Reported measurements

| formula | effective paramagnetic moment [μB], experimental |
|---|---|
| (NH4)2MoOBr5 (powder, for Mo, 303 K) | 1.79 |
| KNpO2CO3(H2O) (for Np) | 2.66 |
| EuZn2 (CaZn2 type, for Eu) | 8.23 |
| NH4CoF3 (for Co, 298 K) | 4.17 |
| Cs2CuCl4 (for Cu, 90 K) | 1.99 |
| Eu2(SO4)3(H2O)8 (from room-temperature susceptibility, Curie law without Weiss constant, for Eu, 298 K) | 3.12 |
| HCrO2 (powder, for Cr, 66 to 530 K) | 3.93 |
| PrIr2Zn19.5Ga0.5 (Fd-3m, CeCr2Al20 type, Curie-Weiss fit above 20 K, 0.1 T, for Pr) | 3.66 |
| ErCo0.15Al1.85 (Fd-3m, C15, for Er) | 10 |
| K2CaCo(NO2)6 (for Co) | 1.9 |
| SrFeO2.79 (58% Fe4+, anomalous versus spin-only value, for Fe) | 4.38 |
| CsCoCl3 (for Co, along c) | 6.14 |
| (NH4)3Mo(SCN)6(H2O)4 (approximate, common value for three compounds, for Mo) | 3.7 |
| Fe2As (P4/nmm, for Fe) | 4.66 |
| Gd5Pd2 (for Gd) | 7.6 |
| TmCu2Ge2 (for Tm) | 7.5 |
| CeAl3 (for Ce) | 2.62 |
| Ce0.6Pr0.4Al2 (average over both rare earths) | 2.92 |
| Y0.98Gd0.02Rh4B4 (for Gd) | 8.35 |
| EuRu4Sb12 (polycrystal, filled skutterudite, Curie-Weiss fit above 10 K, for Eu) | 7.2 |
| Y2Mo2O7 (pyrochlore, for Mo) | 1.7 |
| MnBr2(H2O)4 (for Mn, 15 to 294 K) | 5.93 |
| Y3Fe5O12 (amorphous, roller-quenched flakes, under 3% crystalline, for Fe) | 4.4 |
| Cs3CoCl5 (Curie-Weiss fit, for Co) | 4.56 |